| composition | Curie-Weiss temperature [K], lab-measured |
|---|---|
| GeFe2O4 (spinel) | -15 |
| Dy (fit 250-430 K) | 157 |
| MnYb2Se4 (Fd-3m, spinel) | -23 |
| CePtIn (Fe2P type) | -73 |
| YbMnO3 (hexagonal, rare-earth sublattice, Curie-Weiss fit below the Mn Néel temperature TN1) | -8 |
| Gd3Fe5O12 (amorphous) | -170 |
| UN (Fm-3m, NaCl type) | -320 |
| KFe3(SO4)2(OH)6 (R-3m, jarosite) | -663 |
| EuS (Fm-3m, NaCl type) | 19 |
| FeTi | -22 |
| Y0.5Ca0.5BaCo4O7 (approximate, apparent value) | -2200 |
| Y2Mo2O7 (Fd-3m, pyrochlore) | -200 |
| Li0.07Mn0.93Se (Fm-3m, NaCl type) | -24 |
| Tb (along a) | 239 |
| EuO (NaCl type) | 76 |
| UNi2 (P63/mmc, MgZn2 type) | 45 |